Experimental results

Experiments find that Na0.33V2O5 (β, 298 K) has a unit cell of a = 10.08 Å, b = 3.61 Å, c = 15.44 Å. Experiment gives CuGa2 (P4mm, tetragonal) a unit cell of a = 2.836 Å, c = 5.847 Å.